For VS4, $E_g$ = 1.0 eV.

DyMo6S8 is metallic, so its gap is 0 eV.